Laboratory data

| formula | elastic constant C44 [GPa], experimental |
|---|---|
| Ti0.8619Cr0.1381 (β (bcc), brine quenched) | 44.2 |
| Ni (reciprocal of S44) | 119 |
| RbBr (300 K) | 3.84 |
| Cs (cubic, 78 K) | 1.48 |